Measured properties

formula, source, density [g/cm³]
"CrB2 (ceramic, bulk density)", experimental, 5.2